Experiment gives Pt (self-diffusion, high-temperature data, for Pt) an activation energy of diffusion of 66.8 kcal/mol.
Experiment gives Ag0.429Mg0.571 (Pm-3m, B2, for Ag, 773 to 873 K) an activation energy of diffusion of 28.7 kcal/mol.
Experiments find that PbSe (Fm-3m, rock-salt, for Se, 923 to 1123 K) has an activation energy of diffusion of 27.7 kcal/mol.
Experiments find that Al0.1992Ni0.7495Ti0.0513 (for Ni, 1173 to 1573 K) has an activation energy of diffusion of 62.79 kcal/mol.
Experiment gives Fe0.82V0.18 (above about 850 C, paramagnetic; composition printed as 18% V, for Fe) an activation energy of diffusion of 61.7 kcal/mol.
Experiment gives W (for B, 1173 to 1573 K) an activation energy of diffusion of 17.2 kcal/mol.
Experiment gives Fe (Im-3m, α (bcc), for Co) an activation energy of diffusion of 65 kcal/mol.
Experiment gives Cu (infinite dilution, for Ni) an activation energy of diffusion of 56.5 kcal/mol.
Experiments find that Al2O3 (polycrystal, corundum, for Al) has an activation energy of diffusion of 105 kcal/mol.
Experiments find that Ti (polycrystal, β, second of two Arrhenius terms, for Ni, 1198 to 1873 K) has an activation energy of diffusion of 52.5 kcal/mol.
Experiment gives MgO (for Ca, 1173 to 1973 K) an activation energy of diffusion of 49 kcal/mol.
Experiments find that Fe (α, paramagnetic, for Fe, 1082 to 1178 K) has an activation energy of diffusion of 57.2 kcal/mol.
Experiments find that Nb (polycrystal, for Fe, 1663 to 2373 K) has an activation energy of diffusion of 77.7 kcal/mol.
Experiment gives Ti (β (bcc), low-temperature term of two-exponential fit, for Ti) an activation energy of diffusion of 31.2 kcal/mol.
Experiment gives W (chemical diffusion, 1-25 torr N2, for N, 1273 to 2073 K) an activation energy of diffusion of 35.9 kcal/mol.
Experiments find that Nb (for Nb, 1151 to 2668 K) has an activation energy of diffusion of 96 kcal/mol.
Experiment gives Li1.1V3O8 (γ vanadium bronze, for Li) an activation energy of diffusion of 7.2 kcal/mol.
Experiments find that Ag0.99892Sn0.00108 (for Ag, 893 to 1073 K) has an activation energy of diffusion of 41.3 kcal/mol.
Experiments find that Fe (polycrystal, γ, for Cu, 1198 to 1323 K) has an activation energy of diffusion of 65.1 kcal/mol.
Experiments find that MgO (anhydrous, gas exchange, for O) has an activation energy of diffusion of 88.3 kcal/mol.
Experiment gives LiAl11O17 (β-alumina, for Li, in the basal plane, 473 to 673 K) an activation energy of diffusion of 8.71 kcal/mol.
Experiment gives Fe (α, interdiffusion, 0.6-4.6 at.% As, for As) an activation energy of diffusion of 52.5 kcal/mol.
Experiments find that Fe (γ, Fe with 0.1% Al, for O) has an activation energy of diffusion of 40.4 kcal/mol.
Experiment gives Pt (alloy initially 13.9 at% Cu, for Cu, 1314 to 1674 K) an activation energy of diffusion of 55.7 kcal/mol.